## TiO1.04 (173 K)
Experimental results
thermal conductivity: 5.4 W/(m K)

## NiTi (martensite phase, 293 K)
Experimental results
thermal conductivity: 8.6 W/(m K)

## HfO2 (311 K)
Experimental results
thermal conductivity: 1.7 W/(m K)

## Mg (hexagonal)
Experimental results
thermal conductivity: 155 W/(m K)